Laboratory data

Q: What unit cell has been measured for Bi6Cu2Se4O6?
A: a = 3.92 Å.

Q: What unit cell has been measured for Er5Ir4Si10 (P4/mbm, Sc5Co4Si10 type)?
A: a = 12.543 Å, c = 4.203 Å.

Q: What unit cell has been measured for V3Si (Pm-3n, polycrystal, A15, stoichiometric, arc-melted)?
A: a = 4.741 Å.

Task: give the experimental result for NaCl (face-centred cubic).
Answer: unit cell a = 5.64 Å

Task: give the experimental result for Cs11O3Rb2 (I, Rb/Cs ratio not determined analytically, 223 K).
Answer: unit cell a = 42.311 Å, b = 9.194 Å, c = 24.156 Å

Task: give the experimental result for Fe0.88Co0.12Si2 (OsSi2 type, 298 K).
Answer: unit cell a = 9.918 Å, b = 7.798 Å, c = 7.84 Å

Q: What unit cell has been measured for LiAlPO4F (amblygonite)?
A: a = 6.645 Å, b = 7.733 Å, c = 6.919 Å.

Task: give the experimental result for Na2ZnGe2S6 (monoclinic).
Answer: unit cell b = 12.346 Å

Q: What unit cell has been measured for Mo2B (I4/mcm, CuAl2 type (C16))?
A: a = 5.54 Å, c = 4.74 Å.

Task: give the experimental result for Sr2CoMoO6 (I4/m, powder, tetragonal double perovskite, 298 K).
Answer: unit cell a = 5.565 Å, c = 7.948 Å

Task: give the experimental result for K0.3MoO3.
Answer: unit cell a = 16.231 Å, b = 7.55 Å, c = 9.861 Å

Task: give the experimental result for Ca3Fe3GeVO12 (Ia-3d, garnet).
Answer: unit cell a = 12.418 Å

Q: What unit cell has been measured for Ho2Sn2O7 (Fd-3m, pyrochlore)?
A: a = 10.4 Å.

Q: What unit cell has been measured for OsSi2 (film, β, nanocrystalline sputtered film, annealed)?
A: a = 10.2 Å.

Task: give the experimental result for Mn2SiO4 (tephroite (olivine), synthetic).
Answer: unit cell a = 4.903 Å, b = 10.604 Å, c = 6.258 Å

Q: What unit cell has been measured for TaN0.80 (P-6m2, δ, WC type, unconfirmed phase)?
A: a = 2.925 Å, c = 2.876 Å.